Reported measurements

## Hg0.73Cd0.27Te (300 K)
Measured results
band gap: 0.3 eV

## As2O3 (monoclinic)
Measured results
band gap: 4.0 eV

## GaN
Measured results
band gap: 3.5 eV

## BiI3 (direct)
Measured results
band gap: 1.7 eV

## Ca2SnO4 (Pbam)
Measured results
band gap: 5.0 eV

## In2O3 (film, indirect, thermally evaporated film, electrolytic electroreflectance)
Measured results
band gap: 2.7 eV

## CeRu4P12 (filled skutterudite, NMR)
Measured results
band gap: 0.1 eV

## GaN (P63mc, wurtzite, 0 K)
Measured results
band gap: 3.5 eV

## PbGa2S4 (orthorhombic)
Measured results
band gap: 2.5 eV

## NaBr (Fm-3m, rock-salt, approximate)
Measured results
band gap: 7.5 eV

## MnTe (F-43m, zinc blende, s-p band gap, at low temperature, epitaxial layers in heterostructures, optical measurements)
Measured results
band gap: 3.2 eV

## Rb2ZnSn2S6 (monoclinic)
Measured results
band gap: 3.0 eV

## InP (F-43m, zincblende, direct, 298 K)
Measured results
band gap: 1.3 eV

## AgGaP2Se6 (β, trigonal)
Measured results
band gap: 1.9 eV

## NbCl5
Measured results
band gap: 2.7 eV

## CdTe (film, grown by MOCVD)
Measured results
band gap: 1.5 eV

## AgBiS2 (reflectivity)
Measured results
band gap: 0.9 eV

## HgS (red HgS)
Measured results
band gap: 2.1 eV

## Si (0 K)
Measured results
band gap: 1.2 eV

## GaAs (F-43m, zincblende, direct, Gamma point, 0 K)
Measured results
band gap: 1.5 eV

## Ga0.5In0.5P (film)
Measured results
band gap: 1.9 eV

## ZrS2 (film, 10-20 nm thick CVD sheets on sapphire, end member of alloy series)
Measured results
band gap: 1.9 eV

## CdSb (298 K)
Measured results
band gap: 0.5 eV

## Zn0.18Cd0.12Hg0.7Te (film, p-type epilayer)
Measured results
band gap: 0.3 eV

## Pb0.93Sn0.07Se (Fm-3m, NaCl type, 77 K)
Measured results
band gap: 0.1 eV

## Cu2S (possibly direct)
Measured results
band gap: 1.2 eV

## MnSe (Fm-3m, NaCl type)
Measured results
band gap: 2.5 eV

## Cu2FeSnS4
Measured results
band gap: 1.3 eV

## Se (direct, approximate)
Measured results
band gap: 1.8 eV

## Ar (solid, exciton absorption series limit, 4.2 K)
Measured results
band gap: 14.2 eV

## Zn3In2S6
Measured results
band gap: 2.8 eV

## CaF2 (Fm-3m, fluorite, low temperature)
Measured results
band gap: 12.2 eV